- U (α, 293 K): elastic constant C55 (measured) 73 GPa